Measured properties

compound	refractive index (experimental)
CaCO3 (powder, average over orientations)	1.58
CaF2 (approximate)	1.4
Na2SO4 (Fddd, at 589 nm, thenardite, greatest principal value, 298 K)	1.484
CuAl6(PO4)4(OH)8(H2O)4 (at 589 nm, turquoise, greatest principal value)	1.648
Cu2Fe2(AsO4)2(OH)4(H2O) (at 589 nm, chenevixite, single value)	1.96
AlN (at 400 nm, along c, 300 K)	2.252
CeBr3 (at 370 nm, at emission peak wavelength)	1.9
Pb2O(CrO4) (at 589 nm, phoenicochroite, middle principal value)	2.44
Zn(ClO4)2(H2O)6 (at 589 nm, orthorhombic, lower of two listed indices)	1.48
HgS (at 3390 nm, trigonal, class 32, in the basal plane)	2.637
BaCO3 (powder, witherite, pigment, direction-averaged)	1.6
(PbO)3PbSO4(H2O) (powder)	2.1
HBO2 (P-43n, at 589 nm, metaborite, cubic)	1.618
Mg2CaCl6(H2O)12 (R-3, at 589 nm, tachyhydrite, along c)	1.512
GaAs (at 206.6 nm, chemically polished)	1.264
NaCa2Al5Si13O36(H2O)14 (at 589 nm, stilbite)	1.5
SbSI (typical value, greatest principal value)	3.8
LiNbO3 (along c)	2.22
SiO2 (quartz, along c)	1.55
Ca(OH)2 (at 589 nm, portlandite, along c)	1.545
Be3Al2Si6O18 (at 589 nm, beryl, approximate average for gem material)	1.58
UO2SO3(H2O)3 (at 589 nm, least principal value)	1.634
GaAs0.583P0.417 (polycrystal, at 2070 nm, Se- or Te-doped, n~1e18 cm-3, 87 K)	3.16
Ir (at 488 nm)	1.95
Si3N4 (at 589 nm)	2.03
CuSO4(H2O)5 (P-1, at 589 nm, chalcanthite, least principal value)	1.516
AlAs (300 K)	2.97
K2Pd(CN)4(H2O)1 (middle principal value)	1.531
ThSiO4 (I41/amd, at 589 nm, α, zircon type (thorite), grown from fluoride melt, along c)	1.888
ZnS (ceramic, at 8000 nm, hot pressed, 298 K)	2.2213
SiO2 (at 589 nm, tridymite, mean of principal indices)	1.476
CuAl6(PO4)4(OH)8(H2O)4 (at 589 nm, turquoise)	1.62